Measured properties

Experiment gives InP (acceptor, Ni3+/Ni2+, p-type InP, for Ni) a defect level above the valence band of 0.48 eV. Experiments find that Ge (acceptor level, hole trap, substitutional-interstitial Cu pair, for Cu_s-Cu_i pair) has a defect level above the valence band of 0.09 eV. Experiment gives ZnSe (acceptor, approximate, for Cu) a defect level above the valence band of 0.7 eV. Experiment gives GaAs (shallow acceptor, for Zn) a defect level above the valence band of 0.031 eV. Experiment gives Ge (double acceptor, first ionisation level, for Mn) a defect level above the valence band of 0.16 eV. Experiments find that GaAs (acceptor, on Ga site, for Zn) has a defect level above the valence band of 0.031 eV. Experiments find that Si (acceptor, optical ionization energy, for B) has a defect level above the valence band of 0.046 eV. Experiment gives GaN (acceptor, on Ga site, activation energy, for Mg) a defect level above the valence band of 0.16 eV. Experiment gives GaAs (hole trap, attributed to Mo on Ga site, for Mo) a defect level above the valence band of 0.92 eV. Experiment gives Si (acceptor, for Hg) a defect level above the valence band of 0.81 eV. Experiments find that Ge (Fd-3m, diamond, acceptor, for B) has a defect level above the valence band of 0.0104 eV. Experiments find that Si (for Si vacancy) has a defect level above the valence band of 0.13 eV. Experiment gives GaP (acceptor (-/0), substitutional on cation site, for Mn) a defect level above the valence band of 0.4 eV. Experiment gives ZnGeP2 (chalcopyrite, acceptor, thermal activation energy, for Ga) a defect level above the valence band of 0.31 eV. Experiments find that Si (acceptor, substitutional on Si site, for B) has a defect level above the valence band of 0.045 eV. Experiments find that SiC (shallow acceptor, Si site, approximate ionisation energy, for B) has a defect level above the valence band of 0.3 eV.